Laboratory data

GeO2 (rutile, for Ge-O) | experimental | bond length 1.87 Å
MnFe2O4 (Fd-3m, polycrystal, spinel, tetrahedral A site, 85% Mn and 15% Fe, for Mn-O, 300 K) | experimental | bond length 2.016 Å
PrBa2Cu3O7 (orthorhombic, Ba-O(1) bond, for Ba-O) | experimental | bond length 2.7722 Å
K4Bi2Br10(H2O)4 (average terminal bond, for Bi-Br) | experimental | bond length 2.805 Å
SiC (nearly the same in all polytypes, for Si-C) | experimental | bond length 1.89 Å
K2FeF5 (Pna21, K2FeF5 type, terminal F, for Fe-F) | experimental | bond length 1.88 Å
SrIrO3 (Pnma, powder, orthorhombic perovskite, average in IrO6 octahedron, for Ir-O, 300 K) | experimental | bond length 2.016 Å
KMgF3 (perovskite, for K-F) | experimental | bond length 2.81 Å
NbOCl2 (for Nb-Nb) | experimental | bond length 3.14 Å
In2Mo6Se6 (P63/m, Tl2Mo6Se6 type, shortest of the cation-chalcogen distances, for In-Se) | experimental | bond length 3.349 Å
YBa2Cu3O7 (Pmmm, Cu(2)-O(2,3), in CuO2 plane, for Cu-O) | experimental | bond length 1.94 Å
ZnO (P63mc, wurtzite, for Zn-O) | experimental | bond length 1.98 Å
Ni5SnB2O10 (Pnma, B(1) site, one of three distances, for B-O) | experimental | bond length 1.41 Å
ErRh4B4 (I41/acd, LuRu4B4 type, for Rh-Rh) | experimental | bond length 2.692 Å
Zn3In2S6 (Zn3In2S6 type, tetrahedral site, mixed In and Zn, for (In,Zn)-S) | experimental | bond length 2.41 Å
AuCl (bridging Cl, for Au-Cl) | experimental | bond length 2.36 Å